{"formula": "La (approximate)", "source": "experimental", "superconducting temperature [K]": 4.8}
{"formula": "Nb3Sn", "source": "experimental", "superconducting temperature [K]": 18.2}
{"formula": "Nb3Ge (Pm-3n, A15, CVD sample, broad 3 K transition)", "source": "experimental", "superconducting temperature [K]": 21.8}
{"formula": "(V0.936Re0.064)3Si (Pm-3n, Cr3Si type)", "source": "experimental", "superconducting temperature [K]": 4.7}
{"formula": "Y5Ba8Cu13O28 (Pmm2, maximum Tc, oxygen content 28-δ)", "source": "experimental", "superconducting temperature [K]": 91}
{"formula": "Sc0.2Zr0.2Nb0.2Rh0.2Pd0.2 (Pm-3m, CsCl type)", "source": "experimental", "superconducting temperature [K]": 3.9}
{"formula": "Fe3Th7 (D10)", "source": "experimental", "superconducting temperature [K]": 1.86}
{"formula": "Hf0.75Nb0.25", "source": "experimental", "superconducting temperature [K]": 6}
{"formula": "Nb0.75Zr0.25 (bcc)", "source": "experimental", "superconducting temperature [K]": 10.9}
{"formula": "RhV3 (Pm-3n, A15)", "source": "experimental", "superconducting temperature [K]": 0.38}
{"formula": "La1.6Sr0.2Pr0.2CuO4 (tetragonal, resistive midpoint)", "source": "experimental", "superconducting temperature [K]": 33}
{"formula": "Mo3P (D0e, tetragonal)", "source": "experimental", "superconducting temperature [K]": 5.31}
{"formula": "Y0.6Pr0.4Ba2Cu3O7 (ceramic, zero resistance, oxygen content 7-delta with delta at most 0.1, 16O)", "source": "experimental", "superconducting temperature [K]": 46.2}
{"formula": "NbN (Fm-3m, rock-salt)", "source": "experimental", "superconducting temperature [K]": 16}
{"formula": "Bi2Rb", "source": "experimental", "superconducting temperature [K]": 4.25}
{"formula": "Mo0.9Sc0.1B2.5 (P6/mmm, AlB2 type)", "source": "experimental", "superconducting temperature [K]": 9}